{"formula": "ZrMo2 (Laves)", "source": "experimental", "superconducting temperature [K]": 0.13}
{"formula": "Hg0.5Pb0.5Ba2Ca4Cu5O12 (tetragonal, oxygen content 12+delta)", "source": "experimental", "superconducting temperature [K]": 115}
{"formula": "Nb3Si (Pm-3n, A15, onset, metastable, made by explosive compression)", "source": "experimental", "superconducting temperature [K]": 18}
{"formula": "ErBa2Cu3O7 (zero resistance)", "source": "experimental", "superconducting temperature [K]": 87}
{"formula": "HgBa2Ca3Cu4O10 (Hg-1234, onset, annealed in nitrogen at 300 C, underdoped)", "source": "experimental", "superconducting temperature [K]": 95}
{"formula": "Bi (metastable intermediate phase formed from amorphous at 15 K)", "source": "experimental", "superconducting temperature [K]": 5.2}
{"formula": "In0.005Tl0.995", "source": "experimental", "superconducting temperature [K]": 2.418}
{"formula": "La1.85Sr0.15CuO4 (oxygen content 4-delta)", "source": "experimental", "superconducting temperature [K]": 38}